Laboratory data

## Ti8Ni3Ru18B8 (P4/mbm, 298 K)
Experimental results
unit cell: a = 17.527 Å, c = 2.965 Å

## Li5TiN3 (Ia-3, fluorite-derived)
Experimental results
unit cell: a = 9.7 Å

## Ba2CuV2F12
Experimental results
unit cell: a = 5.365 Å, b = 6.95 Å, c = 7.433 Å

## Nb3Sn (Pm-3n, A15, stoichiometric composition)
Experimental results
unit cell: a = 5.292 Å

## Cd2SnO4 (Sr2PbO4 type)
Experimental results
unit cell: a = 5.564 Å, b = 9.888 Å, c = 3.193 Å

## KAlSi3O8 (orthoclase)
Experimental results
unit cell: a = 8.56 Å, b = 12.94 Å, c = 7.21 Å

## Nd2O3 (P-3m1, A-type (hexagonal La2O3 type))
Experimental results
unit cell: a = 3.84 Å, c = 6.01 Å

## Ba0.975La0.01667TiO3 (P4mm, powder, tetragonal perovskite)
Experimental results
unit cell: a = 3.994 Å, c = 4.016 Å

## (NH4)3GaF6 (Fm-3m, cubic Fm-3m)
Experimental results
unit cell: a = 9.038 Å

## DyNi0.25Ga1.75 (P63/mmc, CaIn2 type)
Experimental results
unit cell: a = 4.318 Å, c = 7.401 Å

## K2O (Fm-3m, antifluorite)
Experimental results
unit cell: a = 6.449 Å

## NaCl (Fm-3m, rock salt, native rock salt, trace KCl)
Experimental results
unit cell: a = 5.628 Å

## CuI (F-43m, marshite)
Experimental results
unit cell: a = 6.059 Å

## AgHoSe2 (orthorhombic, AgErSe2 type)
Experimental results
unit cell: a = 4.21 Å, b = 6.9 Å, c = 13.73 Å

## Fe2GeO4 (Fd-3m, powder, spinel)
Experimental results
unit cell: a = 8.408 Å

## (NH4)Fe3(OH)6(SO4)2 (R-3m, ammoniojarosite)
Experimental results
unit cell: a = 7.325 Å, c = 17.374 Å

## LiAlO2 (γ, tetragonal)
Experimental results
unit cell: a = 5.169 Å, c = 6.268 Å

## W32TiSi67 (I4/mmm, C11b)
Experimental results
unit cell: a = 3.204 Å, c = 7.833 Å

## EuCsFe4As4 (P4/mmm, 1144)
Experimental results
unit cell: a = 3.901 Å, c = 13.61 Å

## Bi4PbTe7 (P-3m1, kochkarite)
Experimental results
unit cell: a = 4.416 Å

## Dy2O2Bi (I4/mmm, powder, ThCr2Si2 type, excess O incorporated, nominal Dy2O2Bi + 0.5 CaO)
Experimental results
unit cell: a = 3.879 Å, c = 13.299 Å

## Pb5Cl(AsO4)3 (P63/m, H5_7 type)
Experimental results
unit cell: a = 10.22 Å, c = 7.43 Å

## Co (αCo (fcc))
Experimental results
unit cell: a = 3.544 Å

## SrFe12O19 (P63/mmc, magnetoplumbite, 298 K)
Experimental results
unit cell: a = 5.86 Å, c = 23.03 Å